Experimental results

Hg2ClO (at 671 nm, terlinguaite, middle principal value) | experimental | refractive index 2.64